Experimental results

Experiment gives Nb3Ge (Pm-3n, A15, stoichiometric, approximate value) a superconducting temperature of 23 K.

Experiments find that PrO0.5F0.5BiS2 has a superconducting temperature of 3.7 K.

Experiments find that Pd0.55Cu0.45H (Fm-3m, NaCl type, approximate value) has a superconducting temperature of 16.6 K.

Experiments find that SmBa2Cu3O7 (nominal O7) has a superconducting temperature of 88.3 K.